{"formula": "Re (polycrystal, from Saha-Langmuir slope above 2500 K)", "source": "experimental", "work function [eV]": 5.17}
{"formula": "Sc (close-packed hexagonal)", "source": "experimental", "work function [eV]": 3.3}